Laboratory data

Experiments find that LiAlSi2O6 (at 589 nm, spodumene, chromium-bearing variety hiddenite, approximate mean) has a birefringence of 0.018.